Reported measurements

| formula | heat of adsorption [kcal/mol], lab-measured |
|---|---|
| Ni ((100) face, β1, β2 states, for H2, 298 K) | 23 |
| Pt (film, initial heat, low coverage, evaporated film, for CO) | 48 |
| MnCl2 (zero surface coverage, for 1-hexene, 343 to 368 K) | 12 |
| C (graphite, graphitized carbon black, initial differential heat, approximate, for isobutanol) | 8.9 |
| Ni ((111) face, low coverage, molecular adsorption, for CO) | 27 |
| C (graphite, graphitized carbon black, isosteric, zero-coverage limit, for C6H14, 372 to 463 K) | 9.8 |
| CuCl (for CO) | 10 |
| Pt (zero-coverage limit, film or filament, for CO, 298 K) | 44 |
| C (powder, graphite, graphitized carbon black (Sterling MT), low coverage, for isopropylbenzene, 435 K) | 13 |
| W (film, constant with coverage, immobile layer, for H2, 90 K) | 35 |
| Ag ((111) face, bond energy relative to gaseous O atom, for O) | 77 |
| Nb (film, initial heat, for CO) | 123 |
| W ((110) face, desorption activation energy, state 1, for Ag) | 66 |
| Fe (low-temperature adsorption, different bonding from room temperature, for N2, 90 K) | 10 |
| Ni ((110) face, initial heat, for CO) | 30 |
| Ni ((111) face, low coverage, per adsorbed atom, for O) | 115 |
| C (powder, uncoated graphitized carbon, low coverage, for N,N-dimethylaniline, 373 to 423 K) | 14 |
| BN (powder, hexagonal, converted to 0 K, heterogeneous surface, for iso-C5H12) | 9.4 |
| W ((100) face, metal-N bond energy, per N atom relative to free N atoms, for N) | 151 |
| W (for K) | 62 |
| Ni (film, zero coverage, for C2H4) | 58 |
| Ni (film, initial value, falls with coverage, for O2, 298 K) | 107 |
| W (gas phase adsorption, for H2) | 45 |
| Fe (film, zero coverage, weak Type C chemisorption, for N2, 77 K) | 10 |